{"formula": "LiB3O5 (along b, 273 K)", "source": "measured", "linear thermal expansion coefficient [10⁻⁶/K]": 34}
{"formula": "CrO2 (P42/mnm, rutile, along c, 298 K)", "source": "measured", "linear thermal expansion coefficient [10⁻⁶/K]": -15}
{"formula": "SiC (F-43m, β, CVD, 298 K)", "source": "measured", "linear thermal expansion coefficient [10⁻⁶/K]": 2.9}
{"formula": "Ba (273 to 373 K)", "source": "measured", "linear thermal expansion coefficient [10⁻⁶/K]": 19}